Pb0.9Ba0.1Zn0.3Nb0.6Ti0.1O3 (ceramic, perovskite, sintered, 94-96% dense) | measured | piezoelectric coefficient d33 290 pC/N
K0.287Na0.691Li0.022Nb0.870Ta0.063Sb0.067O3 (along [001]) | measured | piezoelectric coefficient d33 732 pC/N
Pb0.9Ba0.1Mg0.3Nb0.6Ti0.1O3 (ceramic, perovskite, sintered, 94-96% dense) | measured | piezoelectric coefficient d33 210 pC/N
Pb(Zr0.52Ti0.48)O3 (ceramic, perovskite, poled ceramic, 298 K) | measured | piezoelectric coefficient d33 223 pC/N
PbMg0.2167Nb0.4333Ti0.35O3 (effective coefficient for the cut, along [001]) | measured | piezoelectric coefficient d33 1240 pC/N
(K0.5Na0.5)0.95Li0.05Nb0.93Sb0.07O3 (ceramic, 001-textured, F001 91%) | measured | piezoelectric coefficient d33 331 pC/N
BaTiO3 (ceramic, tetragonal, 001-textured 97%) | measured | piezoelectric coefficient d33 274 pC/N
Bi0.73Ba0.27Fe0.69Ti0.29Zn0.02O3 (ceramic, coarse-grained, doped with 0.17 wt% MnO2) | measured | piezoelectric coefficient d33 145 pC/N
BaTiO3 (tetragonal perovskite, single-domain, 298 K) | measured | piezoelectric coefficient d33 85.7 pC/N
Pb(Zn0.3183Nb0.6367)Ti0.045O3 | measured | piezoelectric coefficient d33 2140 pC/N
Pb0.922La0.078(Zr0.7Ti0.3)0.9805O3 (ceramic) | measured | piezoelectric coefficient d33 520 pC/N
PbNb2O6 (ceramic, orthorhombic, poled, 91.8% dense, at 120 Hz) | measured | piezoelectric coefficient d33 58 pC/N
PbMg0.2233Nb0.4467Ti0.33O3 (poled, small signal, laboratory grade) | measured | piezoelectric coefficient d33 2820 pC/N
GaN (298 K) | measured | piezoelectric coefficient d33 3.7 pC/N
BaTiO3 (ceramic, from oxalate co-precipitation route, 298 K) | measured | piezoelectric coefficient d33 260 pC/N
K0.399Na0.551Li0.05Nb0.95Sb0.05O3 (ceramic, perovskite) | measured | piezoelectric coefficient d33 270 pC/N
Na0.5Bi4.5Ti4O15 (ceramic, with MnCO3 addition) | measured | piezoelectric coefficient d33 28 pC/N
Na0.5Bi2.5Nb2O9 (ceramic, bismuth layer-structured, orthorhombic A21am) | measured | piezoelectric coefficient d33 12.4 pC/N
K0.44Na0.52Li0.04Nb0.86Ta0.1Sb0.04O3 (ceramic, grain-textured) | measured | piezoelectric coefficient d33 416 pC/N
LiTaO3 (trigonal (3m)) | measured | piezoelectric coefficient d33 9 pC/N
K0.25Na0.75NbO3 (orthorhombic perovskite, pseudocubic direction, poled multidomain crystal, along [100], 298 K) | measured | piezoelectric coefficient d33 145 pC/N
BaTiO3 (orthorhombic, engineered-domain crystal poled along [001]c, under 6 kV/cm dc bias, along [001], 268 K) | measured | piezoelectric coefficient d33 415 pC/N
ZnO (bulk, 300 K) | measured | piezoelectric coefficient d33 11.7 pC/N
K0.472625Na0.472625Li0.04975Ba0.005Sb0.04975Nb0.94525Ti0.005O3 (ceramic, perovskite) | measured | piezoelectric coefficient d33 209 pC/N
BeO (P63mc, wurtzite) | measured | piezoelectric coefficient d33 0.24 pC/N
Pb(Mg0.24Nb0.48Ti0.28)O3 (perovskite, [011]-poled, polydomain, mm2 macroscopic symmetry, 298 K) | measured | piezoelectric coefficient d33 860 pC/N
K0.5Na0.5NbO3 (ceramic, approximate, composition near x = 0.5) | measured | piezoelectric coefficient d33 170 pC/N
PbZr0.52Ti0.48O3 (film, effective, poled sol-gel film on Pt/Si, maximum at 3 V dc bias, along c) | measured | piezoelectric coefficient d33 130 pC/N
LiGaO2 (orthorhombic, class 2mm) | measured | piezoelectric coefficient d33 7.7 pC/N
K0.5Na0.5Mn0.005Nb0.995O3 | measured | piezoelectric coefficient d33 53 pC/N
BaTiO3 (tetragonal, engineered neutral domains, domain size 100 um, along [111], 298 K) | measured | piezoelectric coefficient d33 235 pC/N
Sr0.07K0.45Bi0.47TiO3 (ceramic, perovskite, 298 K) | measured | piezoelectric coefficient d33 110 pC/N